Laboratory data

Experiments find that Fe3C (Pnma, cementite, orthorhombic, ferromagnetic, from 0-31 GPa thermal compression fit, 300 K) has a density of 7.7 g/cm³. Experiments find that CaSiO3 (wollastonite, specific gravity of mineral) has a density of 2.8 g/cm³. Experiment gives V2PC a density of 5.4 g/cm³. Experiment gives LiMnTiF6 (trigonal, LiMnGaF6 type) a density of 3.6 g/cm³. Experiment gives Ni (polycrystal, >99% pure, annealed, 298 K) a density of 8.9 g/cm³. Experiment gives ZrC a density of 6.6 g/cm³. Experiments find that Al2O3 (R-3c, corundum, specific gravity) has a density of 4 g/cm³. Experiments find that BaFe0.5U0.5O3 (perovskite, from unit-cell volume) has a density of 7.7 g/cm³.